Measurements on Cu (neutron irradiated, for Cu) yield a Frenkel pair formation energy of 4.1 eV. Measurements on AgCl (Fm-3m, rocksalt, Cd-doped crystals, Debye-Hückel corrected, for Ag) yield a Frenkel pair formation energy of 1.4 eV. By experiment, one obtains for CaF2 (older measurement, different temperature range, for F) a Frenkel pair formation energy of 2.8 eV. By experiment, one obtains for CaF2 (anion Frenkel formation enthalpy, for F, 300 to 1200 K) a Frenkel pair formation energy of 2.7 eV. By experiment, one obtains for PbF2 (Fm-3m, fluorite, for F) a Frenkel pair formation energy of 1.1 eV.